Laboratory data

La0.33333Sr0.66667FeO3 (powder, perovskite, Fe3+ site, for Fe, 200 K) by measurement -> hyperfine field 38.4 T
Y0.9995Gd0.0005Ba2(Cu0.99Fe0.01)3O6.02 (powder, species C, high-spin Fe3+ at Cu(2) site, for Fe, 298 K) by measurement -> hyperfine field 28 T
Fe3O4 (Fd-3m, magnetite, inverse spinel, tetrahedral A site, Fe3+, for Fe, 298 K) by measurement -> hyperfine field 48.8 T
Fe0.49Rh0.51 (fcc, average of broad distribution, for Fe, 4.2 K) by measurement -> hyperfine field 15 T